Values from experiment

compound & method & unit cell \\
\hline
Ca9PbCl2(PO4)6 (P63/m, H5_7 type) & experiment & a = 9.66 Å, c = 6.88 Å \\
AuGa2 & experiment & a = 6.076 Å \\
LiCu1.5Ge0.5 (Fd-3m, MgCu2 type) & experiment & a = 7.06 Å \\
Cr2Ti (P63/mmc, MgZn2 type (C14), high-temperature phase) & experiment & a = 4.932 Å, c = 7.961 Å \\
KBH4 (Fm-3m, cubic Fm-3m, above 197 K) & experiment & a = 6.727 Å \\
AlOCl (AlOCl type) & experiment & a = 5.5 Å, b = 8.23 Å, c = 4.92 Å \\
Si38Te16 (P-43n, type-I clathrate, cubic form synthesised at 5 GPa, 1200 C) & experiment & a = 10.457 Å \\
Ni2In (P63/mmc, NiAs type, composition may deviate from nominal) & experiment & a = 4.18 Å, c = 5.15 Å \\